Task: give the experimental result for Nb2C (cph metal sublattice, 298 K).
Answer: formation enthalpy -195 kJ/mol

Task: give the experimental result for SiC (β (fcc), 298 K).
Answer: formation enthalpy -73 kJ/mol